Reported measurements

GaAs (F-43m, film, 1.3e+13 carriers per cm³, zincblende, high-purity epitaxial layer, Hall, 300 K) | experimental | electron mobility 9200 cm²/(V s)
C (monolayer, graphene, high-quality graphene sample, 298 K) | experimental | electron mobility 250000 cm²/(V s)
InP (2e+15 carriers per cm³, n-type, Fe-doped, partly compensated, LEC-grown, Hall, 300 K) | experimental | electron mobility 4684 cm²/(V s)
ZnO (film, 1e+17 carriers per cm³, n-type, undoped, on SiC substrate, approximate value, Hall) | experimental | electron mobility 100 cm²/(V s)
Si (amorphous, film, a-Si:H, hydrogenated amorphous silicon, undoped, drift, 298 K) | experimental | electron mobility 0.6 cm²/(V s)
Kr (solid, zero field, near triple point) | experimental | electron mobility 3600 cm²/(V s)
Ba7.98Ga15.81Cu0.06Sn30.18 (I-43m, 3.9e+19 carriers per cm³, type-VIII clathrate, n-type, Sn flux, Hall, 300 K) | experimental | electron mobility 57.4 cm²/(V s)
SnO2 (film, 3.5e+20 carriers per cm³, F-doped, spray-deposited, Hall) | experimental | electron mobility 46 cm²/(V s)
ZnSe (film, MOCVD epitaxial film on GaAs(100), grown from methylallylselenide, Hall, 300 K) | experimental | electron mobility 200 cm²/(V s)
Ge (Fd-3m, diamond, low doping, about 1e15 cm-3, 298 K) | experimental | electron mobility 3900 cm²/(V s)
BaSnO3 (Pm-3m, film, 4.4e+20 carriers per cm³, cubic perovskite, La-doped, n-type, epitaxial, dislocation-limited, 298 K) | experimental | electron mobility 70 cm²/(V s)
Ga0.47In0.53As (n = 1.9e15 cm-3 at 300 K, Hall, 77 K) | experimental | electron mobility 43000 cm²/(V s)